Experimental results

## Y3Fe5O12 (ceramic, 0.2% Ca added)
Experimental results
Curie temperature: 287 °C

## Ni50.6Mn28.0Ga21.5
Experimental results
Curie temperature: 98 °C

## MgGa0.8Fe1.2O4 (Fd-3m, polycrystal, spinel, slowly cooled)
Experimental results
Curie temperature: 40 °C

## Y3Fe5O12
Experimental results
Curie temperature: 285 °C

## Ni (99.0% Ni, annealed)
Experimental results
Curie temperature: 360 °C

## Ni0.358Fe0.642
Experimental results
Curie temperature: 250 °C

## Ni (approximate representative value)
Experimental results
Curie temperature: 360 °C

## BaFe12O19 (ceramic, sintered magnet)
Experimental results
Curie temperature: 450 °C

## Mn1.5FeTi0.5O4 (spinel)
Experimental results
Curie temperature: 89 °C

## Ni0.966Au0.034
Experimental results
Curie temperature: 321 °C

## Fe80Mo12Sm8 (I4/mmm, ThMn12 type)
Experimental results
Curie temperature: 200 °C

## Mg0.75Fe2.25O4 (spinel)
Experimental results
Curie temperature: 490 °C